As measured, LuH3 (hexagonal (hcp metal sublattice)) is found to have a unit cell of a = 3.57 Å, c = 6.41 Å.
Dy3Al2 (P42/mnm, Zr3Al2 type) was studied experimentally, and its unit cell equals a = 8.17 Å, c = 7.523 Å.
As measured, FeS2 (Pa-3, pyrite) is found to have a unit cell of a = 5.38 Å.
As measured, Er2Pb(SiS4)2 (powder) is found to have a unit cell of a = 8.83 Å.